Task: give the experimental result for Al (film, evaporated on cleaved Si in ultrahigh vacuum).
Answer: work function 4.17 eV

Task: give the experimental result for Ag (approximate value).
Answer: work function 4.5 eV

Task: give the experimental result for Ir (clean surface in vacuum).
Answer: work function 5.3 eV

Task: give the experimental result for LaB6 (cubic, effective thermionic (Richardson) work function).
Answer: work function 2.66 eV

Task: give the experimental result for InAs.
Answer: work function 5.07 eV

Q: What work function has been measured for ThB6 (extrapolated to 0 K from linear high-temperature fit)?
A: 2.92 eV.

Q: What work function has been measured for NbSi2?
A: 4.34 eV.

Task: give the experimental result for Si (Fd-3m, diamond, 300 K).
Answer: work function 4.6 eV

Task: give the experimental result for GaAs (zincblende, 300 K).
Answer: work function 4.7 eV

Task: give the experimental result for Ba (approximate, surface-state dependent).
Answer: work function 2.52 eV

Q: What work function has been measured for Pt (polycrystal)?
A: 5.5 eV.

Q: What work function has been measured for C (monolayer, graphene, intrinsic (undoped) graphene)?
A: 4.5 eV.